Reported measurements

[lab-measured] TeO2 (P41212, at 510.6 nm, paratellurite, in the basal plane): refractive index = 2.314